Consider V₄O₇, which has a band gap of 0.15 eV.

HfV₂ has no band gap: it is a metal.